Reported measurements

Hf26Nb25Ta25Zr24 (Im-3m) | measured | superconducting temperature 7.6 K
HgBa2CaCu2O6 (film, Hg-1212, transition midpoint, approximate, on SrTiO3) | measured | superconducting temperature 120 K
RuSr2Gd1.4Ce0.6Cu2O10 (ceramic, Ru1222, zero resistance, annealed in air at 500 C, oxygen deficient) | measured | superconducting temperature 16 K
YBa2Cu3O7 (film, Y-123, laser-deposited; oxygen content 7-x) | measured | superconducting temperature 91 K
Rh0.67Te0.33 | measured | superconducting temperature 0.49 K
YBa2Cu3O7 (RE-123, oxygen-deficient by unstated delta) | measured | superconducting temperature 93 K
Ti0.92Mo0.05Al0.03 (as-quenched, modal temperature of calorimetric transition) | measured | superconducting temperature 2.8 K
V3Ga (Pm-3n, A15) | measured | superconducting temperature 15 K
MoNiP (P-62m, polycrystal, Fe2P type, prepared at 4 GPa) | measured | superconducting temperature 16 K
Tl2Ba2Ca2Cu3O10 (film, approximate value) | measured | superconducting temperature 120 K
V0.26Zr0.74 (approximate value) | measured | superconducting temperature 5.9 K
Nb0.15Mo0.325Ru0.325Rh0.1Pd0.1 (P63/mmc, hcp, nominal composition, trace secondary phase) | measured | superconducting temperature 6.2 K